Laboratory data

## MnCl2(H2O)4
Lab-measured results
Curie-Weiss temperature: -1.8 K

## CoFeF5(H2O)7 (fit 3.5-55 K)
Lab-measured results
Curie-Weiss temperature: -5.2 K

## Sr6.1Ca3.3Bi0.1Y0.3Cu16.4O29 (Curie-Weiss term of unpaired chain Cu spins, fitted with constant and dimer terms, along b)
Lab-measured results
Curie-Weiss temperature: -3.5 K

## NiS2
Lab-measured results
Curie-Weiss temperature: -1500 K

## Mn2SnO4 (Fd-3m, spinel)
Lab-measured results
Curie-Weiss temperature: -280 K

## K2Cu0.132Mg0.868(SO4)2(H2O)6 (from measurements below 1 K)
Lab-measured results
Curie-Weiss temperature: 0.0048 K

## FeAsO4(H2O)0.75
Lab-measured results
Curie-Weiss temperature: -128 K

## CaLaBaCu2.94Fe0.06O7 (Curie-Weiss fit 80-300 K with constant term)
Lab-measured results
Curie-Weiss temperature: -4.45 K

## Nb50Ni45Fe5 (amorphous, fit with temperature-independent term, small cluster contribution present)
Lab-measured results
Curie-Weiss temperature: -134 K

## LiMn2O4 (spinel)
Lab-measured results
Curie-Weiss temperature: -300 K

## RhNiMnSn (Fm-3m, L2_1 Heusler)
Lab-measured results
Curie-Weiss temperature: 345 K

## Mn(NH3)6Cl2 (uncertainty 0.2 K)
Lab-measured results
Curie-Weiss temperature: -0.2 K

## CeAl
Lab-measured results
Curie-Weiss temperature: -19 K

## YbP (Fm-3m, NaCl type)
Lab-measured results
Curie-Weiss temperature: -55 K

## CuSO4(H2O)5 (mean susceptibility, down to 1.6 K)
Lab-measured results
Curie-Weiss temperature: -0.7 K

## LuFe5Al7 (I4/mmm, ThMn12 type)
Lab-measured results
Curie-Weiss temperature: 224 K